- Gd2Cl3: monoclinic angle β (measured) 117.66 °
- P (Hittorf (violet), monoclinic): monoclinic angle β (measured) 106.1 °
- K0.5Na0.5NbO3 (monoclinic perovskite, approximate, simple perovskite cell, 298 K): monoclinic angle β (measured) 90.3 °
- NdCs(PO3)4 (type IV): monoclinic angle β (measured) 106.43 °
- Ga2S3 (α (mC20)): monoclinic angle β (measured) 121.2 °
- Cu2Sn3S7 (monoclinic): monoclinic angle β (measured) 109.6 °
- Mg7(OH)2Si8O22 (cummingtonite): monoclinic angle β (measured) 101.83 °
- (NH4)2HPO4 (monoclinic): monoclinic angle β (measured) 109.72 °
- LuFe2O4 (300 K): monoclinic angle β (measured) 103.24 °
- MgWO4 (wolframite type): monoclinic angle β (measured) 90.33 °
- Ca3Ga2P4 (monoclinic, 200 K): monoclinic angle β (measured) 91.05 °
- K4Sn3Ge3S14 (monoclinic): monoclinic angle β (measured) 100.51 °
- Na3FeCO3PO4 (sidorenkite type): monoclinic angle β (measured) 89.6 °
- (NH4)GaPO4(OH) (monoclinic): monoclinic angle β (measured) 98.05 °
- Ni50Mn40Sn10 (14M martensite): monoclinic angle β (measured) 93.84 °
- MoO3(H2O)2 (293 K): monoclinic angle β (measured) 91.62 °